Measured properties

[measured] CrF2 (298 K): density = 3.79 g/cm³
[measured] FeOF (P42/mnm, rutile, X-ray density): density = 4.58 g/cm³
[measured] FeSiO3 (Pbca, ferrosilite (orthorhombic pyroxene), 298 K): density = 4.002 g/cm³
[measured] CaHAsO4(H2O)2 (pharmacolite, calculated from measured cell): density = 2.703 g/cm³
[measured] BaTiO3 (tetragonal): density = 6.021 g/cm³
[measured] K2O (298 K): density = 2.33 g/cm³
[measured] CoPS (pyrite-type derivative, tetragonal, 298 K): density = 5.08 g/cm³
[measured] S (298 K): density = 2.086 g/cm³
[measured] Ni2(CO3)(OH)2(H2O) (otwayite, calculated from measured cell): density = 3.346 g/cm³
[measured] Ca(OH)2 (portlandite, natural material, specific gravity): density = 2.23 g/cm³
[measured] C (Fd-3m, diamond, theoretical density): density = 3.5153 g/cm³
[measured] V (Im-3m, bcc): density = 6.1 g/cm³
[measured] Mn(OH)2 (P-3m1, pyrochroite, mineral crystals, specific gravity): density = 3.2435 g/cm³
[measured] FeS2 (pyrite, specific gravity): density = 5.1 g/cm³
[measured] CuBr2 (monoclinic crystals): density = 4.71 g/cm³
[measured] HfS2 (hexagonal): density = 6.03 g/cm³